- Fe (288 K): heat capacity (experimental) 25.66 J/(mol K)
- Hf (P63/mmc, hcp, 298.15 K): heat capacity (experimental) 25.74 J/(mol K)
- SiC (typical value): heat capacity (experimental) 27 J/(mol K)
- Sn (β): heat capacity (experimental) 26.84 J/(mol K)
- Si (Fd-3m, diamond, 298 K): heat capacity (experimental) 19.8 J/(mol K)
- Be (mean over 0-100 C, 273 to 373 K): heat capacity (experimental) 18.49 J/(mol K)
- NH4Al(SO4)2(H2O)12 (296.1 K): heat capacity (experimental) 678.1 J/(mol K)
- MnCO3 (R-3c, rhodochrosite, 300 K): heat capacity (experimental) 80.87 J/(mol K)
- CaO (98.8% pure, 292.7 K): heat capacity (experimental) 42.42 J/(mol K)
- FeCl2 (298 K): heat capacity (experimental) 76.33 J/(mol K)
- Nd (α, dhcp, 300 K): heat capacity (experimental) 27.45 J/(mol K)
- Ir (Fm-3m, A1 (fcc), 298 K): heat capacity (experimental) 25.6 J/(mol K)
- CaCl2 (298 K): heat capacity (experimental) 72.9 J/(mol K)
- Na2CO3 (monoclinic, 298 K): heat capacity (experimental) 110.5 J/(mol K)
- Ca3P2 (298.15 K): heat capacity (experimental) 116.31 J/(mol K)
- ThO2 (298 K): heat capacity (experimental) 62.33 J/(mol K)